Reported measurements

NiO (cubic) | measured | unit cell a = 4.2 Å
MgTe (P63mc, wurtzite) | measured | unit cell a = 4.53 Å, c = 7.34 Å